MoSi2 (I4/mmm, C11b, 0 K values, 0 K) by measurement -> elastic constant C44 207 GPa